| Crystal | Band gap (eV) |
|---|---|
| silver carbonate | 2.5 |
| C8Cs | 0 |